Measured properties

CsH3(SeO3)2 (optical gap, above and below transition at -128 C, optical absorption edge) was studied experimentally, and its temperature slope of the gap equals -0.54 meV/K. C (Fd-3m, diamond, indirect gap, approximate, 600 K) was studied experimentally, and its temperature slope of the gap equals -0.11 meV/K. Bi2Te3 (R-3m, trigonal) was studied experimentally, and its temperature slope of the gap equals -0.15 meV/K. CdP2 (β, tetragonal) was studied experimentally, and its temperature slope of the gap equals -0.86 meV/K. As measured, C (Fd-3m, diamond, indirect gap, average over range, 135 to 295 K) is found to have a temperature slope of the gap of -0.054 meV/K. Bi2Te3 was studied experimentally, and its temperature slope of the gap equals -0.095 meV/K. SbSI (Pna21, ferroelectric, direct gap, below the Curie temperature, absorption) was studied experimentally, and its temperature slope of the gap equals -1.8 meV/K. LiH3(SeO3)2 (optical absorption edge, 293 K) was studied experimentally, and its temperature slope of the gap equals -2 meV/K. Sb2S3 (Pnma) was studied experimentally, and its temperature slope of the gap equals -0.57 meV/K. NaH3(SeO3)2 (β, below transition at -79 C, optical absorption edge) was studied experimentally, and its temperature slope of the gap equals -0.38 meV/K. As measured, GaP is found to have a temperature slope of the gap of -0.37 meV/K. Ge (around room temperature, 300 K) was studied experimentally, and its temperature slope of the gap equals -0.37 meV/K. As measured, Si (amorphous, film, optical gap, CVD film, approximate, optical absorption, 273 to 773 K) is found to have a temperature slope of the gap of -0.5 meV/K. Ga2Te3 was studied experimentally, and its temperature slope of the gap equals -0.48 meV/K. C (Fd-3m, diamond, indirect gap) was studied experimentally, and its temperature slope of the gap equals -0.05 meV/K. As measured, InSb is found to have a temperature slope of the gap of -0.28 meV/K.